Experimental results

Cr0.989Os0.011 by measurement -> Néel temperature 533 K
ErBi (Fm-3m, NaCl type) by measurement -> Néel temperature 3.9 K
NiSeO4 by measurement -> Néel temperature 27 K
Ho (hexagonal, two layers per cell, approximate, onset of helical order) by measurement -> Néel temperature 131 K
Na2NiCrF7 by measurement -> Néel temperature 4 K
ErFeO3 by measurement -> Néel temperature 641 K
ErSb (NaCl type) by measurement -> Néel temperature 3.7 K
Mn3Ge (P63/mmc, hexagonal DO19) by measurement -> Néel temperature 365 K
Sr3WFe2O9 by measurement -> Néel temperature 317 K
HoNi2B2C (I4/mmm, LuNi2B2C type) by measurement -> Néel temperature 5.8 K
MnO2 (P42/mnm, rutile (β)) by measurement -> Néel temperature 92.12 K
GdNiSn (Pnma, TiNiSi type) by measurement -> Néel temperature 10.5 K
Nd2CuO4 (approximate, Cu spin ordering) by measurement -> Néel temperature 270 K
LaMnO3 by measurement -> Néel temperature 135 K
CsNiCl3 by measurement -> Néel temperature 4.3 K
Mn3Zn0.93N (approximate, first-order transition) by measurement -> Néel temperature 185 K